## GdS (298 K)
Experimental results
standard entropy: 21 cal/(mol K)

## HfC0.968 (S(298.15 K) - S(0 K), 298.15 K)
Experimental results
standard entropy: 9.4 cal/(mol K)

## W5Si3 (298 K)
Experimental results
standard entropy: 55 cal/(mol K)

## HgBr (298 K)
Experimental results
standard entropy: 26 cal/(mol K)